Values from experiment

| formula | elastic constant C44 [GPa], experimental |
|---|---|
| CsBr (Pm-3m, CsCl type, 298 K) | 7.5 |
| NiAl (Pm-3m, B2, 298 K) | 112 |
| KH2PO4 (tetragonal) | 12.5 |
| Ge (Fd-3m, diamond, 298 K) | 66.7 |
| NH4Cl (Pm-3m, CsCl type, hypersonic, about 18 GHz, 300 K) | 8.791 |
| Ta (80 K) | 86.47 |
| Fe0.759Ga0.241 | 120 |
| Mg1.8Fe0.2SiO4 (Fd-3m, ringwoodite, hydrous, about 1 wt% H2O, 298 K) | 112.2 |
| Al6Si2O13 (mullite) | 110.3 |
| SiO2 (α (trigonal), 298 K) | 57.8 |
| Li2B4O7 (298 K) | 57.5 |
| Al2O3 (298 K) | 146 |
| Ag0.984Al0.016 (294 K) | 46.43 |
| Au | 42.2 |
| KCl (220 K) | 6.45 |
| ZnSe (cubic, constant E, 298 K) | 44.05 |
| Mo (Im-3m, bcc, 298 K) | 108.9 |
| KH2PO4 (tetragonal) | 13.5 |
| CsI (Pm-3m, CsCl structure, adiabatic, 4.2 K) | 8.25 |
| Hf (P63/mmc, hcp, contains 4.1 mass% Zr, 298 K) | 55.7 |
| NaCl (Fm-3m, NaCl structure, adiabatic, 4.2 K) | 13.31 |
| UPt3 (P63/mmc, hexagonal, 300 K) | 37.2 |
| Ag0.976Zn0.024 | 46.12 |
| Au (293 K) | 42 |